The gap is 1.16 eV for Cd3In2Te6 and 0.55 eV for Cd3P2.